Experimental results

compound, source, monoclinic angle β [°]
LiMgBO3, lab-measured, 91.29
"Sr0.98AlEu0.02Si4N7 (β, monoclinic)", lab-measured, 111.66